Values from experiment

As measured, Zn (high-angle) is found to have a grain-boundary energy of 0.34 J/m².
Au (polycrystal, large-angle boundaries, free energy) was studied experimentally, and its grain-boundary energy equals 0.36 J/m².
As measured, MgO(Al2O3)1.06 (spinel, average interface enthalpy) is found to have a grain-boundary energy of 0.42 J/m².
As measured, Cu (Fm-3m, fcc, general high-angle boundary) is found to have a grain-boundary energy of 0.623 J/m².
Cu (fcc, high-angle) was studied experimentally, and its grain-boundary energy equals 0.625 J/m².
As measured, Pt (general grain boundary, not twin) is found to have a grain-boundary energy of 1 J/m².
Co was studied experimentally, and its grain-boundary energy equals 0.65 J/m².
As measured, Al2O3 is found to have a grain-boundary energy of 0.4 J/m².